According to lab measurements, DyAu2In (Fm-3m, L2_1 (Heusler), for Dy) has an effective paramagnetic moment of 11 μB.
In the laboratory, (NH4)2Fe(SO4)2(H2O)6 (for Fe, 300 K) shows an effective paramagnetic moment of 5.5 μB.
According to lab measurements, FeCl2 (R-3m, for Fe) has an effective paramagnetic moment of 5.3 μB.
According to lab measurements, Au0.996Co0.004 (for Co) has an effective paramagnetic moment of 4.6 μB.
According to lab measurements, CrTe (for Cr, 590 to 890 K) has an effective paramagnetic moment of 3.9 μB.
According to lab measurements, NdRu4As12 (Im-3, filled skutterudite, for Nd) has an effective paramagnetic moment of 3.6 μB.
According to lab measurements, Eu2In (Pnma, Co2Si type, for Eu) has an effective paramagnetic moment of 8.5 μB.
According to lab measurements, Sm2S3 (α, for Sm) has an effective paramagnetic moment of 1.6 μB.